Values from experiment

formula & method & bond length [Å] \\
\hline
PrNiO3 (powder, shorter Ni-O shell, about 4 of 6 neighbours, metallic phase, for Ni-O, 300 K) & experiment & 1.91 \\
BaTi0.94Zr0.06O3 (for Ti-O) & experiment & 2.01 \\
Dy4B4O11F2 (C2/c, shortest Dy-O at Dy1 site, for Dy-O, 293 K) & experiment & 2.336 \\
MgTe (4-coordinated, for Mg-Te) & experiment & 2.77 \\
Ca2SiO4 (Pnma, olivine, mean of M(1) octahedron, for Ca-O) & experiment & 2.356 \\
Sr2Fe0.97V0.03MoO6 (I4/m, powder, double perovskite, Fe-O(2), 4 bonds per octahedron, for Fe-O, 300 K) & experiment & 1.993 \\
Tl0.5Pb0.5Sr2CuO5 (in-plane, for Cu-O) & experiment & 1.865 \\
V3O5 (P2/c, low-temperature monoclinic, V(21)-O(12), two bonds, for V-O, 298 K) & experiment & 1.9609 \\
CoCl2(H2O)2 (C2/m, Cl(1) site, for Co-Cl, 298 K) & experiment & 2.459 \\
Fe (Im-3m, bcc, for Fe-Fe, 298 K) & experiment & 2.48 \\
NaAlSi2O6 (C2/c, jadeite, mean, octahedral Al, for Al-O, 300 K) & experiment & 1.93 \\
RbBr (Fm-3m, NaCl type, for Rb-Br) & experiment & 3.444 \\
Mn2Sb (P4/nmm, Cu2Sb type, Mn(I)-Mn(II) shortest distance, for Mn-Mn) & experiment & 2.81 \\
Zr70Pd30 (icosahedral quasicrystal, for Pd-Pd) & experiment & 3.04 \\
ZnO (zincite, for Zn-O) & experiment & 1.97 \\
In (face-centred tetragonal, for In-In, 293 K) & experiment & 3.2511 \\
Be(BH4)2 (average metal-boron distance, trigonally coordinated Be, for Be-B) & experiment & 1.97 \\
Fe2TiO5 (pseudobrookite, 2 longest of 6 bonds, for Ti-O) & experiment & 2.08 \\
Mn11Si19 (P-4n2, shortest of several inequivalent distances, for Mn-Si) & experiment & 2.27 \\
CsMnCl3(H2O)2 (non-bridging equatorial Cl, for Mn-Cl) & experiment & 2.5 \\
EuHBr (P4/nmm, matlockite type (PbFCl), four short Eu-Br contacts, for Eu-Br) & experiment & 3.18 \\
OsP2 (Pnnm, powder, marcasite, anion pair, for P-P) & experiment & 2.248 \\
Co (P63/mmc, hcp, for Co-Co, 293 K) & experiment & 2.506 \\
LiSrN (P42/mmc, for Li-N) & experiment & 1.96 \\
Ca(OH)2 (uncorrected for thermal motion, for O-H, 293 K) & experiment & 0.936 \\
PbTe (Fm-3m, NaCl type (B1), for Pb-Te) & experiment & 3.226 \\
HfAl2 (P63/mmc, C14, for Al-Al) & experiment & 2.573 \\
EuB6 (Pm-3m, CaB6 type, within B6 octahedron, for B-B) & experiment & 1.759 \\
XeF5PtF6 (Pnma, axial F of XeF5+, for Xe-F) & experiment & 1.81 \\
BiSe (P-3m1, for Bi-Se) & experiment & 2.89 \\
KPO2F2 (for P-F) & experiment & 1.575 \\
KFeF3 (mean M-X distance, for Fe-F) & experiment & 2.06 \\